Laboratory data

compound & method & density [g/cm³] \\
\hline
Na3PO4(H2O)12 (given as specific gravity) & experiment & 1.62 \\
Sb (273 K) & experiment & 6.67 \\
PtP2 & experiment & 9.245 \\
Pb2As2O5 (P21/c, paulmooreite) & experiment & 6.86 \\
Al(OH)3 (P21/c, gibbsite, 298 K) & experiment & 2.441 \\
Ni3(AsO4)2(H2O)8 (annabergite) & experiment & 3.1 \\
SiC (4H) & experiment & 3.2 \\
CdS (hexagonal, point group 6mm) & experiment & 4.82 \\
CeBr3 & experiment & 5.1 \\
CuCo2S4 (carrollite, mineral, given as specific gravity) & experiment & 4.85 \\
CaCO3 (Pnma, aragonite, 298 K) & experiment & 2.932 \\
PbFe3H(AsO4)2(OH)6 (R-3m, segnitite, from X-ray cell) & experiment & 4.77 \\
(ZrO2)0.92(Y2O3)0.08 (ceramic) & experiment & 5.97 \\
Zn5.5Ca2.5(AlO2)16(PO2)16(H3O2)16(H2O)32 (kehoeite) & experiment & 2.34 \\
As (printed as specific gravity) & experiment & 5.73 \\
Ta5Si3 (I4/mcm, tetragonal) & experiment & 12.66 \\